composition & method & formation enthalpy [kcal/mol] \\
\hline
VN (298 K) & experiment & -52 \\
Na2PtCl6 (298 K) & experiment & -272.1 \\
Re2N (298 K) & experiment & 1 \\
SiO2 (tridymite) & experiment & -217.1 \\
NaH & experiment & -13.9 \\
PtBr3 (298 K) & experiment & -35 \\
KCN (298 K) & experiment & -26.9 \\
LiBr(H2O)2 (298 K) & experiment & -229.94 \\